Laboratory data

Experiment gives Nb a superconducting temperature of 9.24 K.